ZnO (constant stress (free), along polarisation direction, along c) | lab-measured | static permittivity 11
AlN (ceramic, at 1 MHz, Y impurity) | lab-measured | static permittivity 8.8